Reported measurements

[experimental] Mg2Ge (Fm-3m, antifluorite): density = 3.08 g/cm³
[experimental] UO4(H2O)2 (orthorhombic): density = 4.66 g/cm³
[experimental] Cu2(PO4)(OH) (Pnnm, libethenite, specific gravity of natural mineral): density = 3.97 g/cm³
[experimental] Fe (from lattice constant, at 0 K, 0 K): density = 7.924 g/cm³